Band gap
- LiLu(MoO₄)₂: 3.58 eV
- Li₂BaSnS₄: 3.07 eV